Q: What density has been measured for GaSb?
A: 5.6 g/cm³.

Task: give the experimental result for Ho2Si2O7 (powder, type B (triclinic)).
Answer: density 6.15 g/cm³

Task: give the experimental result for Sr(Cr0.67Re0.33)O3 (perovskite-type).
Answer: density 5.992 g/cm³

Task: give the experimental result for Pt0.847Rh0.125Au0.028 (293 K).
Answer: density 20.42 g/cm³

Q: What density has been measured for YBa2Cu3O7?
A: 6.383 g/cm³.

Q: What density has been measured for NaGe (monoclinic)?
A: 3.14 g/cm³.

Task: give the experimental result for TlSeVO5 (Pna21, calculated from X-ray cell).
Answer: density 5.616 g/cm³

Task: give the experimental result for UO3 (δ, cubic).
Answer: density 6.69 g/cm³

Task: give the experimental result for KCl (specific gravity).
Answer: density 1.95 g/cm³

Task: give the experimental result for Cu15Si4 (I-43d, ε, D8_6 type).
Answer: density 7.78 g/cm³

Q: What density has been measured for Mo (77 K)?
A: 10.248 g/cm³.

Q: What density has been measured for CaAlB3O7 (Cmme, johachidolite, calculated from X-ray cell)?
A: 3.44 g/cm³.

Task: give the experimental result for Ge (Fd-3m, diamond, 293.2 K).
Answer: density 5.36 g/cm³

Q: What density has been measured for SnTe (Fm-3m, β, cubic)?
A: 6.45 g/cm³.

Q: What density has been measured for Cu10Pd74.16Si15.84 (amorphous)?
A: 10.42 g/cm³.

Task: give the experimental result for PtF4.
Answer: density 7.08 g/cm³

Q: What density has been measured for Co (hcp)?
A: 8.83 g/cm³.

Task: give the experimental result for BaF2 (cubic).
Answer: density 4.89 g/cm³

Q: What density has been measured for CuPbAsS3 (seligmannite, directly measured)?
A: 5.38 g/cm³.

Task: give the experimental result for KBr.
Answer: density 2.754 g/cm³

Task: give the experimental result for ScCl3 (R-3, D0_5).
Answer: density 2.38 g/cm³

Task: give the experimental result for Al2O3 (corundum).
Answer: density 4.03 g/cm³

Task: give the experimental result for Eu (Im-3m, bcc).
Answer: density 5.17 g/cm³

Q: What density has been measured for Ag3AsS3 (R3c, proustite, 299 K)?
A: 5.595 g/cm³.